Task: give the experimental result for Ca2Al2.43Fe0.57Si3O13H (epidote, natural crystal, 19 mol% Fe end-member).
Answer: density 3.44 g/cm³

Q: What density has been measured for LaDyPbSi2S8 (trigonal, calculated from X-ray cell)?
A: 4.459 g/cm³.

Task: give the experimental result for S (orthorhombic (trimetric)).
Answer: density 2.07 g/cm³

Q: What density has been measured for ThB66 (cubic, theoretical (X-ray) density)?
A: 2.92 g/cm³.

Task: give the experimental result for Na6Ca(CO3)(AlSiO4)6(H2O)2 (cancrinite).
Answer: density 2.45 g/cm³

Task: give the experimental result for S (orthorhombic, 293 K).
Answer: density 2.07 g/cm³

Task: give the experimental result for K2S2O3.
Answer: density 2.59 g/cm³

Q: What density has been measured for Fe3Al2(SiO4)3 (almandine)?
A: 4.25 g/cm³.

Q: What density has been measured for W2C (β)?
A: 17.34 g/cm³.

Q: What density has been measured for HgI2 (red, 293 K)?
A: 6.29 g/cm³.

Q: What density has been measured for TiB?
A: 4.52 g/cm³.

Task: give the experimental result for Pu (γ, orthorhombic, 508 K).
Answer: density 17.13 g/cm³